composition	diffusion prefactor D0 (lab-measured) [cm²/s]
U (Cmcm, polycrystal, α, volume diffusion, alpha-phase range, for U)	0.00045